{"formula": "GaAs ((100) face, n-type, clean surface, with Ag)", "source": "measured", "Schottky barrier for electrons [eV]": 0.82}
{"formula": "SiO2 (amorphous, film, thermal oxide on (100) Si, with Al)", "source": "measured", "Schottky barrier for electrons [eV]": 3.15}
{"formula": "GaN (corrected for ideality factor, with Ni)", "source": "measured", "Schottky barrier for electrons [eV]": 0.95}
{"formula": "ZnS (β, n-type, with Au)", "source": "measured", "Schottky barrier for electrons [eV]": 2.1}
{"formula": "MoS2 (exfoliated flake, with Pt)", "source": "measured", "Schottky barrier for electrons [eV]": 0.22}
{"formula": "InP ((110) face, clean surface, without H2S exposure, with Au)", "source": "measured", "Schottky barrier for electrons [eV]": 0.5}
{"formula": "Si (n-type, with Co)", "source": "measured", "Schottky barrier for electrons [eV]": 0.61}
{"formula": "GaN (film, 5e+17 carriers per cm³, sputtered Cu, ideality factor 1.2, uncorrected, with Cu, 298 K)", "source": "measured", "Schottky barrier for electrons [eV]": 1.13}
{"formula": "InP ((110) face, n-type, clean UHV-cleaved surface, with Ga)", "source": "measured", "Schottky barrier for electrons [eV]": 0.6}
{"formula": "Si (n-type, 4e15 cm-3 P; hexagonal WSi2 formed at 450 C, with WSi2)", "source": "measured", "Schottky barrier for electrons [eV]": 0.65}
{"formula": "SiC (hexagonal, chemically prepared surface, with Au, 298 K)", "source": "measured", "Schottky barrier for electrons [eV]": 1.95}
{"formula": "GaAs (n-type, before PtAs2 forms at interface, with Pt, 298 K)", "source": "measured", "Schottky barrier for electrons [eV]": 0.84}
{"formula": "Si (n-type, with Ru, 300 K)", "source": "measured", "Schottky barrier for electrons [eV]": 0.76}
{"formula": "Ge (n-type, with Ru, 300 K)", "source": "measured", "Schottky barrier for electrons [eV]": 0.38}
{"formula": "ZrO2 (film, ALD film on (100) Si, with Al)", "source": "measured", "Schottky barrier for electrons [eV]": 2.7}
{"formula": "ZnO ((000-1) face, O-polar, ideality factor 1.2, with Pt)", "source": "measured", "Schottky barrier for electrons [eV]": 0.68}